Reported measurements

As measured, SiC (P63mc, 4H, donor, deeper of two levels, for Ti) is found to have a defect level below the conduction band of 0.17 eV.